Values from experiment

formula, source, unit cell
Bi2Sr2.5Ca0.5Cu2O8 (orthorhombic), experimental, "a = 5.399 Å, b = 5.414 Å, c = 30.904 Å"
"VO1.86F0.14 (P42/mnm, rutile)", experimental, "a = 4.562 Å, c = 2.876 Å"
"NiFe1.5Cr0.5O4 (Fd-3m, spinel)", experimental, a = 8.32 Å
"Al2Ca (Fd-3m, C15 Laves)", experimental, a = 8.02 Å
"BaMgAl10O17 (P63/mmc, β-alumina type)", experimental, a = 5.64 Å
"TaTe4 (P4cc, powder)", experimental, "a = 6.515 Å, c = 6.815 Å"
"Ca5Pb5(OH)2(PO4)6 (P63/m, H5_7 type)", experimental, "a = 9.62 Å, c = 7.08 Å"
"Li0.5Al2.5S4 (spinel, low-temperature form)", experimental, a = 9.996 Å